Reported measurements

BN | measured | zone-centre TO phonon 31.95 THz
CsBr (Pm-3m, CsCl type) | measured | zone-centre TO phonon 2.25 THz
AlP | measured | zone-centre TO phonon 13.2 THz
Ge | measured | zone-centre TO phonon 9.12 THz
Ge (degenerate LO and TO at zone centre) | measured | zone-centre TO phonon 9.02 THz
BP | measured | zone-centre TO phonon 24.6 THz
Si (degenerate LO and TO at zone centre) | measured | zone-centre TO phonon 15.53 THz
GaAs | measured | zone-centre TO phonon 8.2 THz
Si (cubic) | measured | zone-centre TO phonon 15.7 THz
BaO (Fm-3m, rock salt, 300 K) | measured | zone-centre TO phonon 4.32 THz